composition	melting point (measured) [°C]
Ir2P (congruent)	1350
I2	113.6
(BCl2N3)3	67
NaNH2 (orthorhombic)	208
HCl (solid)	-114.6
As2O3 (monoclinic)	315
Sm	1074
CeS2	1700
PbO	886
SO3 (β)	30.5
BeCl2	425
SiH2Br2	-70.1
Te	453
BaFe2O4	1420
RbZrF5	410
NbBe5 (approximate)	1829
InP (F-43m, zincblende)	1055
HgNO3(H2O)	70
H2SeO4	62
Rb2HfCl6	795
KAlSi2O6 (leucite, congruent)	1686
Pt0.826Rh0.174 (thermocouple alloy, 10 wt% Rh)	1830
KH2PO4 (tetragonal, melt decomposes)	256
YC2 (CaC2 type)	2300